[experimental] CuInSe2 (I-42d, chalcopyrite, 77 to 300 K): temperature slope of the gap = -0.3 meV/K
[experimental] TiO2 (P42/mnm, rutile, indirect edge, above 60 K): temperature slope of the gap = 0.198 meV/K
[experimental] Si (crystalline silicon, linear fit around 300 K, 300 K): temperature slope of the gap = -0.27 meV/K
[experimental] GaAs (300 K): temperature slope of the gap = -0.49 meV/K
[experimental] InP (F-43m, zincblende, direct gap, below room temperature, absorption): temperature slope of the gap = -0.29 meV/K
[experimental] GaP (F-43m, zinc blende, direct gap Γ15v-Γ1c, not the fundamental indirect gap): temperature slope of the gap = -0.46 meV/K
[experimental] GaAs (direct): temperature slope of the gap = -0.39 meV/K
[experimental] InSb (direct gap): temperature slope of the gap = -0.28 meV/K